Experimental results

formula & method & unit cell \\
\hline
Fe3GaC0.5 (Pm-3m, L12, precipitate in Nb,C-doped Fe-Ga-Al alloy) & experiment & a = 3.725 Å \\
Cs2SbBr6 (tetragonal, distorted K2PtCl6 type, 294 K) & experiment & a = 7.668 Å, c = 10.982 Å \\
BrF3 (148 K) & experiment & a = 5.34 Å, b = 7.35 Å, c = 6.61 Å \\
Sr6Al2Sb6 (orthorhombic) & experiment & c = 13.501 Å \\
Fe2Mo6Te8 (R-3, rhombohedral, hexagonal axes) & experiment & a = 10.24 Å, c = 11.57 Å \\
InCl (α (red, orthorhombic)) & experiment & a = 4.242 Å, c = 4.689 Å \\
Cu3Pb2O2(NO3)2(SeO3)2 (orthorhombic) & experiment & a = 5.884 Å, b = 12.186 Å, c = 19.371 Å \\
Na6CdS4 (hexagonal) & experiment & a = 9.124 Å, c = 6.973 Å \\
NdCdIn (P63/mmc, CaIn2 type) & experiment & a = 4.889 Å, c = 7.572 Å \\
Er2ReC2 & experiment & a = 6.499 Å, b = 5.035 Å, c = 9.743 Å \\
TaC (cubic) & experiment & a = 4.455 Å \\
Tl3Co(NO2)6 (cubic) & experiment & a = 10.72 Å \\
Mn0.62Ga0.38 (P4/mmm, film, L1_0, on Cr (001)) & experiment & a = 3.9 Å, c = 3.55 Å \\
NaNiAsO4 (R-3) & experiment & a = 4.955 Å, c = 26.47 Å \\
CuNd3GeSe7 (hexagonal) & experiment & c = 6.08 Å \\
CaAl2Si2O8 (anorthite, triclinic, synthetic, solid-state reaction 1500 C) & experiment & a = 8.181 Å, b = 12.869 Å, c = 14.162 Å \\